Measured properties

MgSO3(H2O)6 (hexagonal, calculated from unit cell) | experimental | density 1.723 g/cm³
SiC (ceramic, 6H, commercial pressure-densified, proprietary additives) | experimental | density 3.22 g/cm³
AgCuSe (orthorhombic, 473 K) | experimental | density 7.721 g/cm³
UAl6Fe6 (I4/mmm, ThMn12 type) | experimental | density 6.56 g/cm³
Na10K5(NaCr8B4P12O60H8)(H2O)10 (orthorhombic, calculated from X-ray cell) | experimental | density 2.712 g/cm³
BaF2 | experimental | density 4.89 g/cm³
Cu6Hg3As4S12 (aktashite) | experimental | density 5.5 g/cm³
CaSO4(H2O)2 (gypsum, specific gravity, natural mineral) | experimental | density 2.3 g/cm³
CaV6O16(H2O)9 (P21/m, hewettite, specific gravity) | experimental | density 2.62 g/cm³
Gd (P63/mmc, hcp, 293 K) | experimental | density 7.86 g/cm³
BaO | experimental | density 5.992 g/cm³
Os (P63/mmc, hcp, 293 K) | experimental | density 22.58 g/cm³
Al13Co4 (Cm, η, C-centred monoclinic, Al-deficient crystal, 43.85 wt% Co) | experimental | density 3.81 g/cm³
NH4Cr(SO4)2(H2O)12 (alum) | experimental | density 1.719 g/cm³
Os | experimental | density 22.47 g/cm³
CaF2 (Fm-3m, powder, CaF2 type, 304 K) | experimental | density 3.177 g/cm³
Ar (solid, solid state) | experimental | density 1.66 g/cm³
KMnO4 (orthorhombic, printed as specific gravity) | experimental | density 2.703 g/cm³
Ag3AsS3 (R3c, proustite) | experimental | density 5.629 g/cm³
FeO(OH) (lepidocrocite, specific gravity of mineral) | experimental | density 4 g/cm³
AlAs (298 K) | experimental | density 3.79 g/cm³
LiYF4 (scheelite) | experimental | density 3.99 g/cm³
Pb21Sb23S55Cl (dadsonite, measured specific gravity) | experimental | density 5.68 g/cm³
Pr2Si2O7 (type A (tetragonal), 293 K) | experimental | density 5.26 g/cm³
PbO (litharge (red)) | experimental | density 9.335 g/cm³
SrCl2 | experimental | density 3.1 g/cm³
Li2GeO3 (294 K) | experimental | density 3.53 g/cm³
LuI3 (Ce-doped) | experimental | density 5.7 g/cm³
Ga (at STP) | experimental | density 5.907 g/cm³
Gd15Co85 (amorphous) | experimental | density 8.8 g/cm³
Ti2AlN (211 MAX phase, theoretical density from lattice parameters) | experimental | density 4.31 g/cm³
YPO4 (xenotime, 298 K) | experimental | density 4.307 g/cm³